Laboratory data

Sc4Ba3O9 (hexagonal) | experimental | melting point 2030 °C
PuCl3 | experimental | melting point 762 °C
Re2O7 | experimental | melting point 296 °C
As4S4 | experimental | melting point 307 °C
Pb9As4S15 (incongruent) | experimental | melting point 549 °C
CdSe | experimental | melting point 1250 °C
Ca5(PO4)3OH (hydroxyapatite) | experimental | melting point 1670 °C
FeCl3 (hexagonal) | experimental | melting point 306 °C
YLiF4 (Nd-doped) | experimental | melting point 825 °C
DyCl2 (incongruent, melts with decomposition) | experimental | melting point 721 °C
PbBi2S4 (galenobismutite, incongruent) | experimental | melting point 750 °C
Ag7SbS6 (Sb-billingsleyite) | experimental | melting point 475 °C
Ni2Si (β, congruent) | experimental | melting point 1318 °C
Gd3Sc2Al3O12 | experimental | melting point 1815 °C
TaN | experimental | melting point 3205 °C
UAl4 (incongruent) | experimental | melting point 730 °C